ZnS (cubic, 298 K) | experimental | elastic constant C44 46.3 GPa
Y3Fe5O12 (garnet, 300 K) | experimental | elastic constant C44 76.4 GPa
Ge (Fd-3m, diamond cubic, n-type, 45 ohm cm, 298 K) | experimental | elastic constant C44 66.8 GPa
CdSe (P63mc, wurtzite) | experimental | elastic constant C44 13.2 GPa